Consider Ba2BiInSe5, which has a band gap of about 1.4 eV.

What is the band gap of yttrium monoselenide? It has none, as it is a metal.